Experimental results

Task: give the experimental result for KFeS2 (monoclinic).
Answer: unit cell a = 7.05 Å, b = 11.28 Å, c = 5.4 Å

Task: give the experimental result for Pr (α, hcp, 293 K).
Answer: unit cell a = 3.673 Å